{"formula": "Na3AlF6 (film, at 600 nm, cryolite)", "source": "experimental", "refractive index": 1.4}
{"formula": "Al2O3 (at 700 nm, ruby, ruby, about 0.05 wt% Cr2O3, along c)", "source": "experimental", "refractive index": 1.8}
{"formula": "BeAl2O4 (at 700 nm, alexandrite, Cr-doped (alexandrite), along c)", "source": "experimental", "refractive index": 1.7}
{"formula": "H6(PO4)2(H2O)1 (at 589 nm, greatest principal value)", "source": "experimental", "refractive index": 1.5}
{"formula": "PbS (at 413.3 nm)", "source": "experimental", "refractive index": 3.9}
{"formula": "Na8(Al8Si28O72)(H2O)26 (at 589 nm, barrerite, least principal value)", "source": "experimental", "refractive index": 1.5}
{"formula": "Hg2Cl2 (at 671 nm, tetragonal, along c)", "source": "experimental", "refractive index": 2.6}
{"formula": "Na0.85Ca0.15Al1.15Si2.85O8 (at 589 nm, oligoclase, middle principal value)", "source": "experimental", "refractive index": 1.5}
{"formula": "Ta2O5 (film, at 550 nm, wavelength approximate)", "source": "experimental", "refractive index": 2.1}
{"formula": "GaSe0.78S0.22 (at 1547 nm)", "source": "experimental", "refractive index": 2.7}
{"formula": "Mg6Si4O10(OH)8 (at 589 nm, antigorite, Fe-free end, middle principal value)", "source": "experimental", "refractive index": 1.6}
{"formula": "Ca5(PO4)3Cl (at 589 nm, chlorapatite, mean of the principal indices, flux-grown acicular crystals)", "source": "experimental", "refractive index": 1.7}
{"formula": "K2MgF4 (at 589 nm, least principal value)", "source": "experimental", "refractive index": 1.4}
{"formula": "MgO (polycrystal, at 5000 nm, Intran 5)", "source": "experimental", "refractive index": 1.6}
{"formula": "CaTiSiO5 (at 589 nm, titanite, greatest principal value)", "source": "experimental", "refractive index": 2}
{"formula": "Na3Fe(SO4)3(H2O)3 (at 589 nm)", "source": "experimental", "refractive index": 1.6}
{"formula": "Be3SiO4(OH)2(H2O) (at 589 nm, beryllite, single value)", "source": "experimental", "refractive index": 1.6}
{"formula": "SiO2 (P42/mnm, at 589 nm, stishovite, along c)", "source": "experimental", "refractive index": 1.8}
{"formula": "ZrSiO4 (at 589 nm, zircon, along c)", "source": "experimental", "refractive index": 2}
{"formula": "NaPO3(H2O)2 (at 589 nm, uniaxial, along c)", "source": "experimental", "refractive index": 1.4}
{"formula": "Al2O3 (at 488 nm, sapphire, in the basal plane)", "source": "experimental", "refractive index": 1.8}
{"formula": "K2Ce(NO3)5(H2O)2 (at 1050 nm, least principal value)", "source": "experimental", "refractive index": 1.5}
{"formula": "Al2O3 (R-3c, at 5000 nm, sapphire)", "source": "experimental", "refractive index": 1.6}
{"formula": "Zn2SiO4 (at 589 nm, willemite, along c)", "source": "experimental", "refractive index": 1.7}
{"formula": "(NH4)2MnF5 (at 589 nm, middle principal value)", "source": "experimental", "refractive index": 1.5}
{"formula": "Ti5Si4 (film, at 532 nm, 298 K)", "source": "experimental", "refractive index": 1.8}
{"formula": "BaAl12O19 (at 589 nm, β-alumina, greatest principal value)", "source": "experimental", "refractive index": 1.7}
{"formula": "Al2O3 (at 576.96 nm, in the basal plane, 297 K)", "source": "experimental", "refractive index": 1.8}
{"formula": "K2MgF4 (at 589 nm, in the basal plane)", "source": "experimental", "refractive index": 1.4}
{"formula": "In(OH)3 (Im-3, dzhalindite)", "source": "experimental", "refractive index": 1.7}
{"formula": "Rb3MoO3F3 (at 589 nm)", "source": "experimental", "refractive index": 1.6}
{"formula": "BeSO4(H2O)4 (at 589 nm, along c)", "source": "experimental", "refractive index": 1.4}